Task: give the experimental result for SiO2 (α-cristobalite, 298 K).
Answer: heat capacity 44.3 J/(mol K)

Q: What heat capacity has been measured for Na2O (Fm-3m, C1 (antifluorite), 298 K)?
A: 68.9 J/(mol K).

Q: What heat capacity has been measured for SnCl2 (298 K)?
A: 79.33 J/(mol K).

Q: What heat capacity has been measured for V (mean over the temperature range, 273 to 373 K)?
A: 24.57 J/(mol K).

Q: What heat capacity has been measured for Ti (approximate)?
A: 25.8 J/(mol K).

Task: give the experimental result for KI (291 K).
Answer: heat capacity 56 J/(mol K)

Q: What heat capacity has been measured for HfN (298.15 K)?
A: 39.4 J/(mol K).

Q: What heat capacity has been measured for Al2O3(H2O)3 (P21/c, gibbsite, 298 K)?
A: 183.47 J/(mol K).

Task: give the experimental result for Ni (mean over 0-100 C, 273 to 373 K).
Answer: heat capacity 25.8 J/(mol K)

Q: What heat capacity has been measured for NiF2 (P42/mnm, rutile, 300 K)?
A: 64.2 J/(mol K).

Task: give the experimental result for U (polycrystal, alpha, 297 K).
Answer: heat capacity 27.9 J/(mol K)

Q: What heat capacity has been measured for Ag (mean over 15-100 C, 288 to 373 K)?
A: 25.29 J/(mol K).